Q: What resistivity has been measured for Nb (bcc, 293 K)?
A: 14.8 μΩ cm.

Task: give the experimental result for TaC (cubic).
Answer: resistivity 35 μΩ cm

Q: What resistivity has been measured for Na (electrical conductivity)?
A: 4.78 μΩ cm.

Q: What resistivity has been measured for ZrC0.75 (polycrystal, pressed and sintered, 298 K)?
A: 130.2 μΩ cm.